Reported measurements

Experiment gives (La0.75Sr0.25)0.95Cr0.5Mn0.5O3 (mean, at 6e-4 atm O2, oxygen-deficient, 923 to 1223 K) a linear thermal expansion coefficient of 12.5 10⁻⁶/K.